compound	bulk modulus (lab-measured) [GPa]
PbZrO3 (orthorhombic perovskite)	154
Ge	73.3